Values from experiment

| formula | piezoelectric coefficient e14 [C/m²], measured |
|---|---|
| GaAs | 0.157 |
| InAs (300 K) | -0.05 |
| TeO2 (tetragonal 422) | 0.22 |
| Ga0.1Al0.9PO4 | 0.17 |
| ZnS (F-43m, sphalerite) | 0.15 |
| InP (F-43m, zincblende) | -0.083 |
| SiO2 (β-quartz, 885 K) | -0.067 |
| ZnS (F-43m, sphalerite) | 0.17 |
| InAs (F-43m, zincblende, magnitude only) | 0.045 |
| Bi12GeO20 (I23, 300 K) | 0.983 |